Values from experiment

Task: give the experimental result for Pt (from heat capacity near half the Debye temperature, calorimetric).
Answer: Debye temperature 225 K

Task: give the experimental result for Co (P63/mmc, hcp, calorimetric, 293 K).
Answer: Debye temperature 380 K

Task: give the experimental result for Al (from sound velocities, elastic).
Answer: Debye temperature 402 K

Q: What Debye temperature has been measured for AlB12 (β, approximate)?
A: 1200 K.

Task: give the experimental result for EuTe (Fm-3m, NaCl type, from X-ray Debye-Waller factors, diffraction).
Answer: Debye temperature 134 K

Task: give the experimental result for Se (calorimetric, 0 to 4.5 K).
Answer: Debye temperature 151.7 K

Q: What Debye temperature has been measured for Mo?
A: 474 K.

Q: What Debye temperature has been measured for La (Debye fit where cv is half the Dulong-Petit value, calorimetric)?
A: 132 K.

Task: give the experimental result for CaF2 (mean value fitted over temperature range, calorimetric, 17 to 328 K).
Answer: Debye temperature 474 K

Q: What Debye temperature has been measured for Sb2Se3 (Pnma, 80 K)?
A: 240 K.

Q: What Debye temperature has been measured for Cr (Debye fit where cv is half the Dulong-Petit value, calorimetric)?
A: 460 K.

Q: What Debye temperature has been measured for Yb0.1Co4Sb12 (skutterudite, nominal composition, measured void occupancy 7.6%, calorimetric)?
A: 281 K.

Task: give the experimental result for FeIr(CN)6 (diffraction).
Answer: Debye temperature 287 K

Task: give the experimental result for Sn.
Answer: Debye temperature 195 K

Q: What Debye temperature has been measured for Fe (Im-3m, α, constant value above about 0.1 of the Debye temperature, calorimetric)?
A: 430 K.

Task: give the experimental result for MgO (Fm-3m, rock-salt, fit to heat capacity over a temperature range, not the 0 K limit, calorimetric).
Answer: Debye temperature 758 K

Q: What Debye temperature has been measured for HfB2 (low temperature, acoustic modes only convention, calorimetric)?
A: 499 K.

Task: give the experimental result for Pd (Fm-3m, fcc).
Answer: Debye temperature 270 K

Task: give the experimental result for Ti0.61Nb0.39 (calorimetric).
Answer: Debye temperature 235 K

Task: give the experimental result for KOs2O6 (β-pyrochlore).
Answer: Debye temperature 280 K

Q: What Debye temperature has been measured for Si (below 5 K, after fast-neutron irradiation, unannealed, calorimetric)?
A: 637 K.

Q: What Debye temperature has been measured for Cu?
A: 321 K.

Task: give the experimental result for AlAs (F-43m).
Answer: Debye temperature 416 K

Q: What Debye temperature has been measured for KCl (Debye fit to specific heat over the temperature range, calorimetric, 23 to 550 K)?
A: 230 K.